{"formula": "CsBr", "source": "measured", "bulk modulus [GPa]": 15.8}
{"formula": "MgO (adiabatic, from single-crystal elastic constants, 300 K)", "source": "measured", "bulk modulus [GPa]": 162.8}